Experimental results

When FeNb3S6 (approximate, onset of stripe order; zigzag order also appears near 41 K) is measured, the Néel temperature is 45 K.
Researchers measured NiSeO4 and found that its Néel temperature is 27 K.